Measured properties

compound	bulk modulus (measured) [GPa]
Na1.87Mg1.18Si4.94O12 (garnet, adiabatic, 298 K)	174
Ag (from single-crystal elastic constants, 298 K)	99.8
CsCl (Pm-3m, CsCl type, mean cation polyhedral modulus, equals crystal's by symmetry)	18.2
NiAl	166
MgCO3 (magnesite, adiabatic, 298 K)	114
MgAl2O4 (isothermal, isotropic average from single-crystal moduli, 300 K)	207.9
AgCl (derived from single-crystal elastic constants, 80 K)	50.2
Th (measurement temperature between 1 and 300 K)	54.3
AgBr (295 K)	37.8
Cr (Im-3m, bcc, derived from single-crystal elastic constants, 298 K)	152.3
SiO2 (amorphous, 293 K)	38
Mg	36.4